compound & method & electron mobility [cm²/(V s)] \\
\hline
CdSnP2 (n-type, 1e15-1e18 cm-3) & experiment & 2000 \\
Eu0.1Co4Sb12 (4.9e+20 carriers per cm³, filled skutterudite, nominal filling, 7.9% void occupancy found) & experiment & 6.4 \\
CdSiP2 (I-42d, n-type, 300 K) & experiment & 90 \\
InP (film, 2e+14 carriers per cm³, n-type, undoped epitaxial layer, highest value, Hall, 298 K) & experiment & 5300 \\
V2O5 (300 K) & experiment & 0.1 \\
CdS (298 K) & experiment & 400 \\
GaAs (low doping, 300 K) & experiment & 8800 \\
Si (1e+17 carriers per cm³, doping 1e17 per cm3) & experiment & 700 \\
ZnO (film, 7.9e+20 carriers per cm³, Al-doped, sputtered at 200 C, annealed 400 C, Hall) & experiment & 2.1 \\
Ga0.47In0.53As (weak doping limit, 300 K) & experiment & 11000 \\
GaAs (n-type, donor concentration about 1e17 cm-3, approximate maximum versus temperature, 150 K) & experiment & 8000 \\
InP (film, highest value reported for high-purity MOVPE films, Hall, 77 K) & experiment & 287000 \\
Ba7.99Ga15.80Cu0.03Sn30.17 (I-43m, 3.5e+19 carriers per cm³, type-VIII clathrate, n-type, Sn flux, Hall, 300 K) & experiment & 57 \\
SiC (P63mc, 6H, along c) & experiment & 60 \\
CdTe & experiment & 1250 \\
ZnO (moderately doped, highest value) & experiment & 130 \\
CdSnAs2 (5.5e+17 carriers per cm³, Hall) & experiment & 12000 \\
ZnO (film, 1.4e+21 carriers per cm³, Ga-doped, 1.7-6.1 at.%, Hall) & experiment & 36 \\
Ag (high-purity metal) & experiment & 57 \\
HgGa2Se4 & experiment & 400 \\
ZnSe (film, 6.5e+17 carriers per cm³, MO-CVD film, Al-doped, Hall, 298 K) & experiment & 400 \\
GaSb (F-43m, zincblende, 300 K) & experiment & 2000 \\
GaAs (F-43m, 1e+17 carriers per cm³, zincblende, n-type, donor density 1e17 cm-3, 300 K) & experiment & 4000 \\
Mg2Si0.3Sn0.7 (1.7e+20 carriers per cm³, n-type, Sb-doped (y = 0.01), 298 K) & experiment & 64 \\